formula & method & electron affinity [eV] \\
\hline
ZnTe (F-43m, zincblende) & experiment & 3.5 \\
SnO2 (conduction band minimum relative to vacuum) & experiment & 4.3 \\